Experimental results

## Na (200 K)
Experimental results
thermal conductivity: 142 W/(m K)

## Nb (2200 K)
Experimental results
thermal conductivity: 70 W/(m K)

## Ga2O3 (β, Czochralski-grown, along [010])
Experimental results
thermal conductivity: 21 W/(m K)

## ZrO2 (cubic, 373 K)
Experimental results
thermal conductivity: 2 W/(m K)

## Pb0.98Na0.02Te(MgTe)0.02 (lattice part, 298 K)
Experimental results
thermal conductivity: 2.5 W/(m K)

## Ce (291 K)
Experimental results
thermal conductivity: 11 W/(m K)

## Pd (273 to 373 K)
Experimental results
thermal conductivity: 70 W/(m K)

## Ba8Al15Si31 (type I clathrate, total, 298 K)
Experimental results
thermal conductivity: 2.2 W/(m K)

## C (Fd-3m, diamond, type IIa, representative values, 80 K)
Experimental results
thermal conductivity: 11700 W/(m K)

## Cu0.247Ni0.753
Experimental results
thermal conductivity: 21 W/(m K)

## Ge (n-type doped bare substrate, 320 K)
Experimental results
thermal conductivity: 57 W/(m K)

## TiN (face-centred cubic, 298 K)
Experimental results
thermal conductivity: 38 W/(m K)

## Cu (300 K)
Experimental results
thermal conductivity: 398 W/(m K)

## Sb2Te3 (thermoelectric material)
Experimental results
thermal conductivity: 4.7 W/(m K)

## NbC (cubic face-centered)
Experimental results
thermal conductivity: 18 W/(m K)

## AlN (ceramic, substrate grade C)
Experimental results
thermal conductivity: 170 W/(m K)